Measured properties

| formula | shear modulus [GPa], measured |
|---|---|
| C (Fd-3m, diamond, Hill average from single-crystal moduli, 298 K) | 535.7 |
| Fe2.22Mg0.60Ca0.09Mn0.09Al2Si3O12 (garnet, 298 K) | 94.3 |
| B2O3 (amorphous) | 6.9 |
| C (Fd-3m, diamond) | 535 |
| NaAlSi2O6 (jadeite, isotropic aggregate value, 298 K) | 85 |
| Fe (bcc) | 82 |
| Al2O3 (ceramic, dense, grain size 1-2 um, 298 K) | 166 |
| Ag (300 K) | 31.3 |